Reported measurements

When NiCl2 is measured, the melting point is 1300.8 K.

When V (bcc) is measured, the melting point is 2190 K.

Researchers measured CuCN and found that its melting point is 747.15 K.

When RhSb3 (skutterudite) is measured, the melting point is 1170 K.